Laboratory data

[lab-measured] AgGaS2 (ne < no): birefringence = 0.054
[lab-measured] Zn2SiO4 (rhombohedral): birefringence = 0.02
[lab-measured] AgGaSe2 (negative uniaxial): birefringence = 0.033
[lab-measured] KAlSi2O6 (I41/a, at 589 nm, leucite): birefringence = 0.001